{"formula": "Ba3MnNb2O9 (ceramic, perovskite, pseudocubic)", "source": "measured", "unit cell": "a = 4.11 Å"}
{"formula": "Gd0.9Ir4Sb10.2Sn1.8 (Im-3, filled skutterudite)", "source": "measured", "unit cell": "a = 9.29 Å"}